compound	diffusion coefficient (measured) [cm²/s]
Ti0.962Al0.038 (β, intrinsic diffusion, for Al, 1523 K)	1.41e-08
Si (effective, P-doped 1e20 cm-3, for Fe, 973 K)	4e-11
Fe (Im-3m, α, chemical diffusion, extrapolated to zero Zn, ferromagnetic, for Zn, 873 K)	1.7e-15
Si (effective, concentration-independent profile tail, surface concentration 7.1e19 cm-3, for P, 1173 K)	1.6e-13